According to lab measurements, Al2O3 (ceramic, 99.5% pure, X-band) has a static permittivity of 9.6.
In the laboratory, Bi6Zn2Ta4O21 (β, high-temperature phase (H-BZT), at 6.3 GHz, approximate) shows a static permittivity of 63.6.
According to lab measurements, RbBr (Fm-3m, NaCl structure, 350 K) has a static permittivity of 4.95.
In the laboratory, SiO2 (amorphous, film, PE-CVD film) shows a static permittivity of 4.1.
According to lab measurements, KBr (100 Hz to 10 GHz, 360 K) has a static permittivity of 4.97.
In the laboratory, Na0.5Bi4.5Ti4O15 (ceramic, 298 K) shows a static permittivity of 140.
In the laboratory, TiO2 (I41/amd, anatase) shows a static permittivity of 36.
In the laboratory, SiO2 (amorphous, fused silica, at 1 MHz, 293 K) shows a static permittivity of 3.8.
In the laboratory, Ba(Nd0.9Bi0.1)2Ti4O12 (ceramic, at microwave frequency) shows a static permittivity of 93.
According to lab measurements, Na2SO4(H2O)10 (298 K) has a static permittivity of 5.
In the laboratory, MgAl2O4 (Fd-3m, spinel, 100 Hz to 100 kHz) shows a static permittivity of 8.4.
According to lab measurements, SiO2 (amorphous, fused silica, same value 100 Hz to 10 GHz) has a static permittivity of 3.78.
According to lab measurements, MgTiO3 (ceramic, at microwave frequency, sintered at 1350 C, slow cooled) has a static permittivity of 16.5.
In the laboratory, CdS (hexagonal 6mm, constant strain (clamped), in the basal plane) shows a static permittivity of 9.02.
According to lab measurements, AgBr has a static permittivity of 10.6.
According to lab measurements, MgO (Fm-3m, rock salt, at 1 MHz) has a static permittivity of 9.65.